| composition | electron mass [m_e], measured |
|---|---|
| InAs (300 K) | 0.022 |
| TlBr (Pm-3m, CsCl structure, polaron mass, R point) | 0.525 |